Measured properties

## TiN (standard value derived from vapor measurements)
Lab-measured results
formation enthalpy: -345 kJ/mol

## Eu(OH)3 (amorphous)
Lab-measured results
formation enthalpy: -1320 kJ/mol